Laboratory data

Task: give the experimental result for Cu25.58In12.96Ga14.1Se47.36 (I-42d, film, chalcopyrite, annealed under vacuum, Se-poor).
Answer: unit cell a = 5.694 Å, c = 11.312 Å

Q: What unit cell has been measured for ThRu4P12 (Im-3, filled skutterudite)?
A: a = 8.046 Å.

Q: What unit cell has been measured for Cu5FeS4 (low-bornite, tetragonal, natural specimen, 298 K)?
A: a = 10.94 Å, c = 21.88 Å.

Q: What unit cell has been measured for PbTeO3 (plumbotellurite)?
A: a = 8.423 Å, b = 13.739 Å, c = 9.199 Å.

Task: give the experimental result for ZnHPO4(H2O).
Answer: unit cell a = 6.429 Å, b = 7.726 Å, c = 12.285 Å

Task: give the experimental result for CdAs2O6 (P-31m, PbSb2O6 type).
Answer: unit cell a = 4.83 Å, c = 4.87 Å

Q: What unit cell has been measured for LiC12 (stage 2)?
A: c = 7.029 Å.

Task: give the experimental result for PbSeO4.
Answer: unit cell a = 7.153 Å, b = 7.403 Å, c = 6.957 Å